Experimental results

According to lab measurements, CsI (hypersonic, angular frequency about 2pi x 10^9 /s, along [111]) has a longitudinal speed of sound of 2.132 km/s. In the laboratory, Ge (along [001], 77 K) shows a longitudinal speed of sound of 4.9566 km/s.